Laboratory data

O2 (solid) | experimental | melting point -219 °C